Experimental results

## V2O5 (Pmmn, 298.15 K)
Measured results
formation enthalpy: -370.6 kcal/mol

## VOCl (298 K)
Measured results
formation enthalpy: -138.4 kcal/mol

## Ag2S (orthorhombic, 298 K)
Measured results
formation enthalpy: -7.6 kcal/mol

## SbCl3
Measured results
formation enthalpy: -91 kcal/mol

## NaClO2 (298 K)
Measured results
formation enthalpy: -72.65 kcal/mol

## NaI (291 K)
Measured results
formation enthalpy: -69.28 kcal/mol

## ThC0.75 (298 K)
Measured results
formation enthalpy: -16.6 kcal/mol

## SiO2 (quartz, 298 K)
Measured results
formation enthalpy: -217.5 kcal/mol

## (NH4)2S5 (298 K)
Measured results
formation enthalpy: -69.4 kcal/mol

## Ag2SO4 (298 K)
Measured results
formation enthalpy: -170.5 kcal/mol

## C (amorphous, highly dispersed, made from C2F3Cl3 + Na, 298 K)
Measured results
formation enthalpy: 4.3 kcal/mol

## WCl6 (298 K)
Measured results
formation enthalpy: -141.9 kcal/mol

## TiO2 (I41/amd, anatase)
Measured results
formation enthalpy: -223 kcal/mol

## Sr(NO3)2
Measured results
formation enthalpy: -219.82 kcal/mol

## Ba(ClO4)2 (298 K)
Measured results
formation enthalpy: -194.3 kcal/mol

## Na2Sn (298 K)
Measured results
formation enthalpy: -12 kcal/mol